Laboratory data

## AgCl (printed as n_e)
Lab-measured results
refractive index: 2.07

## Ca1.98Al2.01Mn1.00Si3.00O12(OH) (at 589 nm, epidote, synthetic, greatest principal value)
Lab-measured results
refractive index: 1.794

## NaAlSi2O6(H2O) (at 589 nm, analcime)
Lab-measured results
refractive index: 1.4861

## MgSO4(H2O)3 (at 589 nm, least principal value)
Lab-measured results
refractive index: 1.495

## TiO2 (film, optical coating)
Lab-measured results
refractive index: 2.4

## KI (at 4130 nm, 293 K)
Lab-measured results
refractive index: 1.627

## LiNbO3 (at 632.8 nm, Li-deficient, along c)
Lab-measured results
refractive index: 2.203

## MnGeO3 (Pbca, at 589 nm, orthopyroxene (enstatite type), least principal value)
Lab-measured results
refractive index: 1.826

## Si (293 K)
Lab-measured results
refractive index: 3.448

## SiO2 (amorphous, at 800 nm, fused quartz)
Lab-measured results
refractive index: 1.452

## LiAl(OH)PO4 (at 589 nm, montebrasite, least principal value)
Lab-measured results
refractive index: 1.613

## TlGa(SO4)2(H2O)12 (at 486.1 nm, alum)
Lab-measured results
refractive index: 1.5139

## NH4MnF3 (Pm-3m, cubic perovskite, visible range)
Lab-measured results
refractive index: 1.493

## FeSO4OH(H2O)5 (at 589 nm, fibroferrite, along c)
Lab-measured results
refractive index: 1.57

## (NH4)0.635K0.365Al(SO4)2(H2O)12 (at 431 nm)
Lab-measured results
refractive index: 1.4685

## KH2PO4 (long-wavelength electronic limit n_inf, extrapolated, along c)
Lab-measured results
refractive index: 1.46